Reported measurements

formula & method & Young's modulus [GPa] \\
\hline
V (293 K) & experiment & 117.68 \\